Experimental results

TiO2 (I41/amd, anatase, X-ray density from lattice parameters, 298 K) | experimental | density 3.894 g/cm³
Mg3(NH4)2(PO3OH)4(H2O)8 (P-1, hannayite, calculated from X-ray cell) | experimental | density 2.03 g/cm³
LiEu3O4 (Pnma, X-ray density) | experimental | density 7.51 g/cm³
B12P2 (crystal or theoretical maximum density) | experimental | density 2.6 g/cm³
NaBr (240 K) | experimental | density 3.225 g/cm³
Ag0.855Cd0.145 | experimental | density 10.18 g/cm³
CaWO4 (298 K) | experimental | density 6.1 g/cm³
SiO2 (amorphous, fused silica, fiber or wire, from specific gravity) | experimental | density 2.2 g/cm³
ZnO (P63mc, wurtzite) | experimental | density 5.642 g/cm³
Ne (Fm-3m, fcc) | experimental | density 1.45 g/cm³
AgAuTe4 (sylvanite) | experimental | density 8.16 g/cm³
Al2O3 (ceramic, commercial sintered ceramic) | experimental | density 3.97 g/cm³
TiO2 (P42/mnm, rutile, theoretical full density) | experimental | density 4.25 g/cm³
U (uranium-238) | experimental | density 18.95 g/cm³
Na3Li3Al2F12 (cryolithionite, specific gravity, 298 K) | experimental | density 2.77 g/cm³
SiB4 (rhombohedral) | experimental | density 2.44 g/cm³
P (white (yellow), 293 K) | experimental | density 1.82 g/cm³
Ca5H2(AsO4)4(H2O)9 (ferrarisite) | experimental | density 2.63 g/cm³
H2O (P42/nmc, ice VI, data reduced to 1 atm, 110 K) | experimental | density 1.31 g/cm³
Pt0.899Ir0.101 (from specific gravity) | experimental | density 21.5 g/cm³
BaLa2S4 (I-43d, Th3P4 type) | experimental | density 5.09 g/cm³
Ni3Si | experimental | density 7.857 g/cm³
PbWO4 (I41/a, stolzite, tetragonal, 298 K) | experimental | density 8.24 g/cm³
Lu2O3 (cubic, 293 K) | experimental | density 9.42 g/cm³
KCl0.832Br0.168 (298 K) | experimental | density 2.129 g/cm³
B13N2 | experimental | density 2.666 g/cm³
Be(BH4)2(NH3)4 (orthorhombic) | experimental | density 0.78 g/cm³
HgIn2Te4 (tetragonal, chalcopyrite type, calculated from lattice parameters) | experimental | density 6.595 g/cm³
K3Co(CN)6 (monoclinic) | experimental | density 1.9 g/cm³
H2O (Cmc21, ice XI, 5 K) | experimental | density 0.934 g/cm³
CoAs2 (orthorhombic) | experimental | density 7.2 g/cm³
Fe (Armco iron, commercial purity) | experimental | density 7.89 g/cm³